In the laboratory, Y1.0Lu0.7Sm0.5Ca0.8Ge0.8Fe4.2O12 (Ia-3d, film, garnet, along [111]) shows a saturation magnetostriction of -2.2 10⁻⁶.
According to lab measurements, Fe83.7Ga16.2C0.08 (value is (3/2)lambda100, not lambda100; water-quenched, along [100]) has a saturation magnetostriction of 279 10⁻⁶.
According to lab measurements, Ni0.815Co0.185 (polycrystal) has a saturation magnetostriction of -23 10⁻⁶.
In the laboratory, Fe82Si8B10 (amorphous) shows a saturation magnetostriction of 30 10⁻⁶.